Reported measurements

- Ba(Er0.5U0.5)O3 (perovskite-type): density (measured) 7.9 g/cm³
- TaP: density (measured) 11 g/cm³
- Pt0.892Rh0.108 (293 K): density (measured) 21 g/cm³
- TaB (orthorhombic): density (measured) 14 g/cm³
- Te (A8, 293 K): density (measured) 6.2 g/cm³
- Na2B4O7 (crystalline, 298 K): density (measured) 2.3 g/cm³
- Se (hexagonal, 299 K): density (measured) 4.8 g/cm³